| compound | breakdown field [MV/cm], lab-measured |
|---|---|
| Ge (avalanche, doped, doping level misprinted in source, 298 K) | 0.23 |